By experiment, one obtains for MnPt a Néel temperature of 973 K.
By experiment, one obtains for Rb3Mn2Cl7 (I4/mmm, Sr3Ti2O7 type, three-dimensional ordering, approximate) a Néel temperature of 64.5 K.
By experiment, one obtains for Cs3CoCl5 a Néel temperature of 0.523 K.
By experiment, one obtains for FeF2 (bc tetragonal) a Néel temperature of 79 K.
Measurements on CrSBr (Pmmn, thin bulk flake) yield a Néel temperature of 132 K.
By experiment, one obtains for Ho0.25Dy0.75 (onset of helical order) a Néel temperature of 167 K.
Measurements on LaFeO3 (perovskite, G-type) yield a Néel temperature of 750 K.
By experiment, one obtains for Ca3CoMnO6 (R-3c) a Néel temperature of 16.5 K.
By experiment, one obtains for (NH4)2IrCl6 (face-centered cubic) a Néel temperature of 2.15 K.
Measurements on Cr0.85Re0.15 yield a Néel temperature of 540 K.
Measurements on DyVO4 (zircon type) yield a Néel temperature of 3.07 K.
Measurements on Cr0.9982Re0.0018 (first-order transition to incommensurate SDW phase) yield a Néel temperature of 325.5 K.
Measurements on Tm (P63/mmc, hcp, sinusoidal order) yield a Néel temperature of 56 K.
Measurements on FeSO4 yield a Néel temperature of 23 K.
By experiment, one obtains for NdNiO3 (approximate; first-order, coincides with insulator-metal transition) a Néel temperature of 200 K.
By experiment, one obtains for CoF2 a Néel temperature of 39 K.
By experiment, one obtains for LaMn7O12 (AA'3B4O12 perovskite, B-site Mn ordering) a Néel temperature of 78 K.
By experiment, one obtains for YCr0.65Fe0.35O3 (canted, weak ferromagnet) a Néel temperature of 240 K.
By experiment, one obtains for GdBi (Fm-3m, NaCl type) a Néel temperature of 28 K.
By experiment, one obtains for CeIn3 a Néel temperature of 10.2 K.
By experiment, one obtains for PrO2 (Fm-3m, fluorite) a Néel temperature of 13.5 K.
By experiment, one obtains for CsNiCl3 a Néel temperature of 4.85 K.
Measurements on LiCr0.8Fe0.2O2 (approximate) yield a Néel temperature of 40 K.
By experiment, one obtains for KMnF3 a Néel temperature of 88.5 K.
By experiment, one obtains for CoCl2 (R-3m, CdCl2 type) a Néel temperature of 24.9 K.
By experiment, one obtains for Er0.9Pr0.1 (polycrystal) a Néel temperature of 65.4 K.
By experiment, one obtains for Fe0.7Mn0.3 a Néel temperature of 424 K.
By experiment, one obtains for Pr0.68Ca0.32MnO3 (approximate, charge- and orbital-ordered state) a Néel temperature of 140 K.
Measurements on EuTiO3 yield a Néel temperature of 5.1 K.
By experiment, one obtains for MnS (α) a Néel temperature of 160 K.
Measurements on UBi2 (P4/nmm, Cu2Sb type) yield a Néel temperature of 183 K.
Measurements on Ho (extrapolated to 1 bar from high-pressure data) yield a Néel temperature of 133 K.